Experiment gives MnF2 (P42/mnm, rutile, Hill average of single-crystal constants, 300 K) a Poisson's ratio of 0.341.
Experiment gives TiB2 (ceramic, 0.8 wt% Ni, 3.5 um grains, density 4.37 g/cm3) a Poisson's ratio of 0.12.
Experiments find that Si3N4 (hexagonal) has a Poisson's ratio of 0.25.
Experiments find that WC has a Poisson's ratio of 0.194.
Experiments find that Nb (Im-3m, bcc) has a Poisson's ratio of 0.39.
Experiment gives Cu (electrolytic tough pitch, C11000, 298 K) a Poisson's ratio of 0.33.
Experiment gives SiC (ceramic, commercial grade SiC-N) a Poisson's ratio of 0.16.
Experiment gives Si a Poisson's ratio of 0.21.
Experiment gives Ba8Cu5Ge41 (298 K) a Poisson's ratio of 0.28.
Experiments find that U (polycrystal) has a Poisson's ratio of 0.252.
Experiments find that TiB2 (ceramic, hot-pressed armor-grade) has a Poisson's ratio of 0.11.
Experiments find that Ca3Ga2Ge3O12 (Ia-3d, garnet, average from measured elastic constants) has a Poisson's ratio of 0.31.
Experiment gives Sc (α) a Poisson's ratio of 0.279.
Experiments find that HfC (Fm-3m, B1 NaCl, 298 K) has a Poisson's ratio of 0.18.
Experiment gives NbC0.964 (polycrystal, hot-pressed, adjusted to zero porosity, 298 K) a Poisson's ratio of 0.23.
Experiments find that B4C (298 K) has a Poisson's ratio of 0.17.
Experiments find that TiC (ceramic, hot-pressed, 298 K) has a Poisson's ratio of 0.19.
Experiment gives Ge (Fd-3m) a Poisson's ratio of 0.209.
Experiments find that Ag ((100) face, in-plane ratio, from elastic compliances, along [100]) has a Poisson's ratio of 0.428.
Experiment gives HfC (approximate value, 298 K) a Poisson's ratio of 0.17.
Experiment gives Y1.82Th0.09O2.91 (ceramic, single-phase Y2O3 + 9 mol% ThO2, under 1% porosity, 973 K) a Poisson's ratio of 0.297.
Experiments find that Au (polycrystal, bonding wire, >99.99% purity) has a Poisson's ratio of 0.42.
Experiment gives Zr0.83Ce0.17O2 (P42/nmc, ceramic, tetragonal, 99.9% dense) a Poisson's ratio of 0.322.
Experiment gives B4C (ceramic, hot-pressed, 97% purity, about 99% dense, unstressed, 298 K) a Poisson's ratio of 0.187.
Experiments find that Al (drawn) has a Poisson's ratio of 0.348.
Experiment gives SrO (Fm-3m, rock salt, Hill average from single-crystal constants, 298 K) a Poisson's ratio of 0.235.
Experiments find that Al2O3 (hexagonal) has a Poisson's ratio of 0.23.
Experiment gives Si3N4 (ceramic, bearing-type ball) a Poisson's ratio of 0.22.
Experiments find that Cu has a Poisson's ratio of 0.378.
Experiment gives C (Fd-3m, diamond, isotropic average, indenter material) a Poisson's ratio of 0.07.
Experiment gives Ti3Si0.5Al0.5C2 (polycrystal, 298 K) a Poisson's ratio of 0.176.
Experiments find that Ge (298 K) has a Poisson's ratio of 0.181.